{"formula": "PbCu(OH)AsO4 (duftite)", "source": "lab-measured", "unit cell": "a = 7.77 Å, b = 9.21 Å, c = 6 Å"}
{"formula": "Mg2TiO4 (Fd-3m, polycrystal, spinel, slowly cooled)", "source": "lab-measured", "unit cell": "a = 8.44 Å"}
{"formula": "Ga6Sm (P4/nbm, Ga6Pu type)", "source": "lab-measured", "unit cell": "a = 5.96 Å, c = 7.61 Å"}
{"formula": "SiO2 (quartz)", "source": "lab-measured", "unit cell": "a = 4.89 Å, c = 5.38 Å"}
{"formula": "N (P63/mmc, hcp)", "source": "lab-measured", "unit cell": "a = 4.05 Å"}
{"formula": "Al5C3N (P63mc)", "source": "lab-measured", "unit cell": "a = 3.28 Å, c = 21.67 Å"}
{"formula": "SrTiO3 (perovskite (E2_1), indexed as cubic perovskite type)", "source": "lab-measured", "unit cell": "a = 3.92 Å"}
{"formula": "CuInSnS4 (cubic)", "source": "lab-measured", "unit cell": "a = 10.49 Å"}
{"formula": "Gd2Fe17", "source": "lab-measured", "unit cell": "a = 8.51 Å, c = 12.43 Å"}
{"formula": "(NH4)2CdNi(NO2)6", "source": "lab-measured", "unit cell": "a = 10.43 Å"}
{"formula": "Ce3Co11B4 (P6/mmm, Ce3Co11B4 type, 298 K)", "source": "lab-measured", "unit cell": "c = 9.93 Å"}
{"formula": "S (face-centred orthorhombic)", "source": "lab-measured", "unit cell": "c = 24.55 Å"}
{"formula": "CdTlSe2 (tetragonal (β))", "source": "lab-measured", "unit cell": "a = 12.17 Å, c = 7.21 Å"}
{"formula": "Na5.09K0.64Ca1.52Mg0.02Sr0.02Ba0.01Al9.27Fe0.03Si38.82O96(H2O)29.22 (mordenite, natural hydrated mineral, analysed composition)", "source": "lab-measured", "unit cell": "a = 18.11 Å, b = 20.5 Å, c = 7.52 Å"}
{"formula": "SrC2 (I4/mmm, C11, CaC2 type)", "source": "lab-measured", "unit cell": "a = 4.1 Å, c = 6.68 Å"}
{"formula": "BaPr0.5Nb0.5O3 (perovskite, cubic or pseudocubic cell)", "source": "lab-measured", "unit cell": "a = 4.29 Å"}